Reported measurements

formula	unit cell (measured)
Sb2(P2O7)2 (α)	a = 8.088 Å, b = 16.015 Å, c = 8.135 Å